Experimental results

PbSO4 (anglesite) was studied experimentally, and its density equals 6.29 g/cm³. Pu (Fm-3m, δ, fcc, phase stable 310-452 C) was studied experimentally, and its density equals 15.92 g/cm³. Na2ZrSi3O9(H2O)2 (catapleite) was studied experimentally, and its density equals 2.8 g/cm³. SnMo6S7 (cubic) was studied experimentally, and its density equals 5.69 g/cm³.